Values from experiment

compound, source, activation energy of diffusion [kJ/mol]
"Na (bcc, monovacancy term of two-exponential fit, for Na)", experimental, 35.2
"Ti (polycrystal, β, for Fe, 1273 to 1473 K)", experimental, 131
"Zr (for Fe, 1173 to 1673 K)", experimental, 113
"W (for Li, 1363 to 1503 K)", experimental, 173.8
"NiO (for Fe, 1073 to 1373 K)", experimental, 186.3
"Fe (0-20% Ni, for Ni, 1323 to 1723 K)", experimental, 282.5
"Li (bcc, second term of two-exponential fit, for Li)", experimental, 76.2
"Fe (fcc, assessed from compiled data, bulk lattice diffusion, for Fe, 298 to 1811 K)", experimental, 286
"Al2O3 (sapphire, conventional heating, for O)", experimental, 710
"Zr (P63/mmc, α (hcp), for O)", experimental, 213
"Ti0.984Co0.016 (polycrystal, for Ti, 1233 to 1777 K)", experimental, 145.3
"Fe (for Be, 1373 to 1623 K)", experimental, 241.2
"Al (polycrystal, for Na, 719 to 863 K)", experimental, 97.1
"Nb (for Y, 1473 to 1873 K)", experimental, 232.8
"Cu0.407Ni0.279Zn0.314 (polycrystal, for Zn, 1033 to 1249 K)", experimental, 198.5
"RbF (for Kr, 570 to 1000 K)", experimental, 132
"Ni (for Ni, 1223 to 1523 K)", experimental, 280.5
Si (for B), experimental, 333.8
"Hf (polycrystal, β, host contains 3 wt% Zr, for C, 2073 to 2373 K)", experimental, 211.4
"MgAl2O4 (for O, 1705 to 2012 K)", experimental, 439
"Fe0.791Cr0.209 (for Fe, 848 to 927 K)", experimental, 217.3
"MgO (for O, 1580 to 1820 K)", experimental, 370
"Ti (α, for Fe, along c, 877 to 1136 K)", experimental, 144.2
"Fe (Im-3m, α, approximate value, for N)", experimental, 75